Measured properties

Experiment gives Li (enthalpy of atomisation at 298 K, 298 K) a cohesive energy of 38.6 kcal/mol.
Experiments find that Tc (enthalpy of atomisation at 298 K, 298 K) has a cohesive energy of 158 kcal/mol.